## ZrC
Measured results
melting point: 3550 °C

## NaB(OH)4(H2O)2 (hydrate)
Measured results
melting point: 57 °C

## PuB4 (incongruent)
Measured results
melting point: 2050 °C

## Na2MoO4
Measured results
melting point: 687 °C

## H2O (hexagonal)
Measured results
melting point: 0 °C

## LiH
Measured results
melting point: 686.5 °C

## Cu8GeS6
Measured results
melting point: 980 °C

## TaC (Fm-3m, NaCl type)
Measured results
melting point: 3980 °C

## Pt0.798Ir0.202 (20 wt% Ir)
Measured results
melting point: 1815 °C

## Ca(PO3)2
Measured results
melting point: 990 °C

## Al2O3 (ceramic, 99.9% alumina)
Measured results
melting point: 2050 °C

## WC (incongruent, peritectic decomposition)
Measured results
melting point: 2776 °C